Values from experiment

- H2S: heat of fusion (experimental) 2.38 kJ/mol